Laboratory data

Experiments find that (PbS)1.12VS2 (monoclinic misfit layer) has a density of 5.8 g/cm³.
Experiments find that LuAlO3 (Ce-doped) has a density of 8.4 g/cm³.
Experiment gives Nb3B4 (Immm, D7b, orthorhombic) a density of 7.3 g/cm³.
Experiments find that Lu0.3Y1.7SiO5 (Ce-doped) has a density of 4.9 g/cm³.
Experiments find that MnWO4 (huebnerite) has a density of 7.2 g/cm³.
Experiments find that CaCO3 (Pnma, aragonite) has a density of 3 g/cm³.
Experiments find that Co(NH3)2Cl2 (β) has a density of 2.1 g/cm³.
Experiment gives Be2SiO4 (R-3, phenacite, calculated from X-ray cell) a density of 3 g/cm³.